Experimental results

[measured] Er: melting point = 1522 °C
[measured] WOBr4: melting point = 321 °C
[measured] CsMnCl3: melting point = 617 °C
[measured] Se: melting point = 217 °C
[measured] Ag2Te (α, cubic): melting point = 958 °C
[measured] Cs3ThF7 (congruent): melting point = 980 °C
[measured] Tb2O3 (cubic): melting point = 2410 °C
[measured] Na2SiO3(H2O)9: melting point = 44 °C
[measured] BiTe (P-3m1, BiSe type, trigonal): melting point = 540 °C
[measured] PtF4: melting point = 627 °C
[measured] BaCl2: melting point = 957 °C
[measured] TaN: melting point = 2980 °C